{"formula": "NiSO4 (298 K)", "source": "experimental", "formation enthalpy [kcal/mol]": -213.6}
{"formula": "Rb2O (marked doubtful in source)", "source": "experimental", "formation enthalpy [kcal/mol]": -78.9}
{"formula": "NbOCl3", "source": "experimental", "formation enthalpy [kcal/mol]": -212.7}
{"formula": "BaSiO3 (298 K)", "source": "experimental", "formation enthalpy [kcal/mol]": -388.7}
{"formula": "NO2ClO4 (solid, 298 K)", "source": "experimental", "formation enthalpy [kcal/mol]": 8.7}
{"formula": "NaCN(H2O)2 (298 K)", "source": "experimental", "formation enthalpy [kcal/mol]": -162.47}
{"formula": "AgF2 (298 K)", "source": "experimental", "formation enthalpy [kcal/mol]": -86}
{"formula": "Cr2N (hexagonal close-packed (L'3), 298 K)", "source": "experimental", "formation enthalpy [kcal/mol]": -30.8}
{"formula": "UOF(OH) (298 K)", "source": "experimental", "formation enthalpy [kcal/mol]": -333.3}
{"formula": "CdSb", "source": "experimental", "formation enthalpy [kcal/mol]": -2.7}
{"formula": "VO2 (monoclinic, 298 K)", "source": "experimental", "formation enthalpy [kcal/mol]": -170.5}
{"formula": "ThOI2 (298 K)", "source": "experimental", "formation enthalpy [kcal/mol]": -237.6}
{"formula": "CoF2 (298 K)", "source": "experimental", "formation enthalpy [kcal/mol]": -172.98}
{"formula": "ZrSi1.62 (298 K)", "source": "experimental", "formation enthalpy [kcal/mol]": -35.8}
{"formula": "NH2OH (solid, 298 K)", "source": "experimental", "formation enthalpy [kcal/mol]": -25.5}
{"formula": "Rb2Si4O9 (298 K)", "source": "experimental", "formation enthalpy [kcal/mol]": -1030}